formula	formation enthalpy (lab-measured) [kcal/mol]
AlI3 (298 K)	-75.2
ScCl3 (298 K)	-220.8
MoSi2 (298 K)	-31.48
CdTe (ZnS type, 298 K)	-24.33
V2O4 (298 K)	-344
ErH3 (298 K)	-58
IBr (298 K)	-2.5
NaCa2Mg4Al3Si6O22(OH)2 (pargasite)	-3021.7